- K0.562Na0.438Nb0.768Ta0.232O3 (perovskite, domain-engineered, poled along [001], 298 K): piezoelectric coefficient d33 (experimental) 162 pC/N
- PbZr0.52Ti0.48O3 (film, composition only near morphotropic boundary, solution deposited, poled 230 kV/cm, dc bias, film on substrate): piezoelectric coefficient d33 (experimental) 58 pC/N